Ti0.535Ni0.37Cu0.095 (film, monoclinic martensite) by measurement -> unit cell b = 4.254 Å
Bi2Sr2CaCu2O8 (orthorhombic, unspecified oxygen excess) by measurement -> unit cell b = 5.413 Å
ErPd2Ge (YPd2Si type) by measurement -> unit cell a = 7.296 Å, b = 7.038 Å, c = 5.551 Å
Pb(NH4)2P4O12 (I-4) by measurement -> unit cell a = 7.55 Å, c = 10.35 Å
Al4Be6C6 (cubic) by measurement -> unit cell a = 4.611 Å
RhYb (Pm-3m, CsCl type, 298 K) by measurement -> unit cell a = 3.347 Å
Al4Si4C7 (21R) by measurement -> unit cell a = 3.21 Å, c = 55.215 Å
Gd2Fe14BH4.4 (P42/mnm, 298 K) by measurement -> unit cell a = 8.862 Å, c = 12.18 Å
LiB3O5 by measurement -> unit cell a = 8.447 Å, b = 7.379 Å, c = 5.141 Å
AmO2F2 by measurement -> unit cell a = 4.136 Å, c = 15.85 Å
CaCO3 (vaterite, orthorhombic cell, Pbnm setting) by measurement -> unit cell a = 4.13 Å, b = 7.15 Å, c = 8.48 Å
Fe2TiO4 (Fd-3m, ulvaspinel) by measurement -> unit cell a = 8.529 Å
Au0.675Cd0.325 (Fm-3m, A1 (fcc), solid solubility limit) by measurement -> unit cell a = 4.134 Å
Mo0.2TaS2 (P63/mmc) by measurement -> unit cell a = 3.29 Å, c = 12.3 Å
Ca5(PO4)3(OH) (P63/m, hydroxyapatite) by measurement -> unit cell a = 9.424 Å, c = 6.879 Å
KNO3 (425 K) by measurement -> unit cell a = 5.4 Å
InLa3Ge0.5S7 (hexagonal) by measurement -> unit cell a = 10.279 Å, c = 5.93 Å
Cs2LiSmBr6 (Fm-3m, elpasolite (cubic K2NaAlF6 type)) by measurement -> unit cell a = 11.134 Å
Pb3(CO3)2(OH)2 (P31m, hydrocerussite) by measurement -> unit cell a = 9.106 Å
CdBr2 (R-3m, CdCl2 type) by measurement -> unit cell a = 3.985 Å
LiH (isotopically pure 7Li, 298 K) by measurement -> unit cell a = 4.083 Å
Fe2.4C (P6322, ε, 298 K) by measurement -> unit cell a = 4.767 Å, c = 4.354 Å
ReO3 (simple cubic) by measurement -> unit cell a = 3.734 Å
Co5Ge7 (powder, Co5Ge7 type (tI24)) by measurement -> unit cell a = 7.64 Å, c = 5.81 Å